Values from experiment

Cu2S (chalcocite, orthorhombic) | measured | density 5.6 g/cm³
Ni (commercial purity, annealed sheet) | measured | density 8.9 g/cm³